Reported measurements

composition, source, refractive index
"SiC (at 435.8 nm, hexagonal, in the basal plane)", measured, 2.7305
"PbNb4O11 (at 632.8 nm, along a, 298 K)", measured, 2.3644
"C (Fd-3m, at 226 nm, diamond, close to bandgap wavelength)", measured, 2.74
"SbI3 (at 670.8 nm, in the basal plane, 298 K)", measured, 2.78